Experimental results

Measurements on K7Am6F31 yield a unit cell of a = 14.94 Å, c = 10.29 Å.
By experiment, one obtains for Tl2SnAs2S6 (erniggliite) a unit cell of a = 6.68 Å, c = 7.16 Å.